## Co(NO3)2(H2O)6 (monoclinic, 298 K)
Experimental results
density: 1.87 g/cm³